{"formula": "Au (600 K)", "source": "measured", "linear thermal expansion coefficient [10⁻⁶/K]": 15.8}
{"formula": "Mo (273 to 373 K)", "source": "measured", "linear thermal expansion coefficient [10⁻⁶/K]": 4.81}
{"formula": "Pu (average over crystal axes, 200 K)", "source": "measured", "linear thermal expansion coefficient [10⁻⁶/K]": 39.5}
{"formula": "LiF (20 K)", "source": "measured", "linear thermal expansion coefficient [10⁻⁶/K]": 0.063}